LaAgOS (P4/nmm, for Ag-S) | experimental | bond length 2.7 Å
ZrSiO4 (I41/amd, zircon, four shorter bonds of ZrO8 unit, for Zr-O) | experimental | bond length 2.1 Å
NiSO4 (Cmcm, NiSO4 type, shortest metal-oxygen distance in octahedron, for Ni-O) | experimental | bond length 2 Å
Li2Ge7O15 (Pbcn, shortest at Li(2) site, for Li-O) | experimental | bond length 2 Å
CaGeO3 (garnet, average, 6-coordinated Ge, for Ge-O) | experimental | bond length 1.9 Å
BiAsO4 (I41/a, scheelite, for Bi-O) | experimental | bond length 2.5 Å
Li2SiO3 (Cmc21, average, for Li-O) | experimental | bond length 2 Å
TbMn6Sn6 (P6/mmm, HfFe6Ge6 type, for Mn-Sn) | experimental | bond length 2.7 Å
Tb (to 6 neighbours in same close-packed layer, for Tb-Tb, 298 K) | experimental | bond length 3.6 Å
FeO (Fm-3m, wustite, NaCl type, Fe-deficient, Fe0.83-0.95O, for Fe-O) | experimental | bond length 2.1 Å
Ag3SeO3N (α, O...Ag bridge between molecules, for Ag-O) | experimental | bond length 2.2 Å
Al2Si2O5(OH)4 (nacrite, mean of tetrahedron, site Si2, for Si-O) | experimental | bond length 1.6 Å